{"formula": "LiPd2Tl (I4/mmm, ternary variant of Al3Ti type, for Tl-Pd)", "source": "experimental", "bond length [Å]": 2.763}
{"formula": "Sn4OF6 (shortest bond at Sn4 site, for Sn-O)", "source": "experimental", "bond length [Å]": 2.03}
{"formula": "C (tetrahedrally bonded form, for C-C)", "source": "experimental", "bond length [Å]": 1.54}
{"formula": "NbC (Fm-3m, rocksalt, for Nb-C)", "source": "experimental", "bond length [Å]": 2.2}